{"formula": "FePtCl6(H2O)6", "source": "experimental", "density [g/cm³]": 2.714}
{"formula": "NH4I", "source": "experimental", "density [g/cm³]": 2.515}
{"formula": "Na (4.2 K)", "source": "experimental", "density [g/cm³]": 1.009}
{"formula": "CaSO4 (anhydrite)", "source": "experimental", "density [g/cm³]": 2.9}